Measured properties

Experiment gives Cl2 (solid, approximate) a heat of fusion of 1.6 kcal/mol. Experiment gives Ni2Si a heat of fusion of 12 kcal/mol. Experiments find that Rb (bcc) has a heat of fusion of 0.53 kcal/mol. Experiments find that ClF3O (solid) has a heat of fusion of 1.975 kcal/mol. Experiments find that KBr has a heat of fusion of 6 kcal/mol. Experiment gives Sb2O3 (B (high-temperature solid)) a heat of fusion of 13.15 kcal/mol. Experiment gives Sr a heat of fusion of 1.96 kcal/mol. Experiment gives SO3 (form melting at 30.5 C) a heat of fusion of 3.21 kcal/mol. Experiment gives Cd a heat of fusion of 1.54 kcal/mol. Experiments find that AgNO3 has a heat of fusion of 3 kcal/mol. Experiment gives SiO2 (α, high-temperature form, labelled α in source) a heat of fusion of 2.04 kcal/mol. Experiments find that Li2ZrCl6 has a heat of fusion of 9.3 kcal/mol.